Laboratory data

## Dy2O3 (298 K)
Measured results
formation enthalpy: -445.2 kcal/mol

## NaClO2 (298 K)
Measured results
formation enthalpy: -73.85 kcal/mol

## CuF2 (298 K)
Measured results
formation enthalpy: -131.2 kcal/mol

## Ca3(PO4)2 (298 K)
Measured results
formation enthalpy: -983 kcal/mol

## TbH2 (from dissociation pressures)
Measured results
formation enthalpy: -50.9 kcal/mol

## Sr3(PO4)2 (298 K)
Measured results
formation enthalpy: -985.4 kcal/mol

## CsF (298 K)
Measured results
formation enthalpy: -132 kcal/mol

## BN (hexagonal, 298 K)
Measured results
formation enthalpy: -59.97 kcal/mol

## NbOBr3 (298 K)
Measured results
formation enthalpy: -178.6 kcal/mol

## OsO4 (yellow, c II, 298 K)
Measured results
formation enthalpy: -93.4 kcal/mol

## Ca(OCl)2 (298 K)
Measured results
formation enthalpy: -178.6 kcal/mol

## AmOCl (298 K)
Measured results
formation enthalpy: -227.6 kcal/mol